Table 2. Forbidden gap of some solids
Material	Eg (eV)
NiS2	0.27
Ni3Mn	0